Values from experiment

## ErMn12 (I4/mmm, ThMn12 type, from data above the Neel temperature; small Mn contribution included, for Er)
Measured results
effective paramagnetic moment: 9.8 μB

## RbO3 (per O3- radical anion, 250 K)
Measured results
effective paramagnetic moment: 1.8 μB

## Mn3Ga5 (for Mn, 483 to 863 K)
Measured results
effective paramagnetic moment: 3.44 μB

## Rh2MnIn (B2, per formula unit, one Mn, for Mn)
Measured results
effective paramagnetic moment: 4.28 μB

## PrRu4Sb12 (Im-3, filled skutterudite, for Pr)
Measured results
effective paramagnetic moment: 3.58 μB

## Li0.05Mn0.95Se (Fm-3m, NaCl type, for Mn)
Measured results
effective paramagnetic moment: 5.08 μB

## Dy2PdSi3 (for Dy)
Measured results
effective paramagnetic moment: 10.43 μB

## (NH4)2Ni(SO4)2(H2O)6 (for Ni, 300 K)
Measured results
effective paramagnetic moment: 3.3 μB

## BaCuO2.5 (powder, for Cu)
Measured results
effective paramagnetic moment: 0.69 μB

## TmAu2 (for Tm)
Measured results
effective paramagnetic moment: 7.62 μB

## ZnFe2O4 (Fd-3m, spinel, for Fe)
Measured results
effective paramagnetic moment: 5.5 μB

## Pr0.4Dy0.6Al2 (average over both rare-earth atoms)
Measured results
effective paramagnetic moment: 8.52 μB

## (NH4)2FeF5(H2O) (for Fe)
Measured results
effective paramagnetic moment: 5.9 μB

## Dy2O3 (for Dy)
Measured results
effective paramagnetic moment: 10.52 μB

## Fe1.2In1.87Se4 (R-3m, ZnIn2S4-type three-packet polytype, for Fe)
Measured results
effective paramagnetic moment: 5 μB

## LaErO3 (Pnma, for Er)
Measured results
effective paramagnetic moment: 9.45 μB

## Dy2(SO4)3(H2O)8 (for Dy, 300 K)
Measured results
effective paramagnetic moment: 10.4 μB

## NiO (for Ni)
Measured results
effective paramagnetic moment: 4.6 μB

## ReOF4 (for Re, 84.1 K)
Measured results
effective paramagnetic moment: 1.21 μB

## MoCl4 (α, room-temperature effective moment, not Curie-Weiss, for Mo, 298 K)
Measured results
effective paramagnetic moment: 0.85 μB

## Sm2(SO4)3(H2O)8 (from susceptibility at T, not Curie-Weiss fit, for Sm, 74 K)
Measured results
effective paramagnetic moment: 0.91 μB

## CoGa1.5Al0.5O4 (Fd-3m, spinel, quenched from 1073 K, for Co)
Measured results
effective paramagnetic moment: 4.97 μB

## Ti10O19 (per Ti atom, Curie-Weiss fit with temperature-independent term, above the transition up to 500 K, for Ti)
Measured results
effective paramagnetic moment: 0.738 μB

## KMnF3 (for Mn)
Measured results
effective paramagnetic moment: 6.07 μB